Reported measurements

formula & method & heat capacity [cal/(mol K)] \\
\hline
PrP (293 K) & experiment & 12 \\
ZrSiO4 (zircon, 298 K) & experiment & 24 \\